When NaClO4 is measured, the formation enthalpy is -382.9 kJ/mol.